Experimental results

compound, source, cohesive energy [eV per atom]
AlP, measured, 4.3
"Lu (P63/mmc, hcp)", measured, 4.3
Fe, measured, 4.1
"Cs (sublimation energy at room temperature, 298 K)", measured, 0.82
"VN (cubic, atomization enthalpy at 298 K, 298 K)", measured, 6.2
"Cs (enthalpy of atomisation at 298 K, 298 K)", measured, 0.81
HgBr2, measured, 1.6
V (0 K), measured, 5.2
"Kr (Fm-3m, fcc)", measured, 0.12
Cr2Se3, measured, 3.5
Ir (0 K), measured, 7.1
Au (heat of sublimation to atoms), measured, 3.8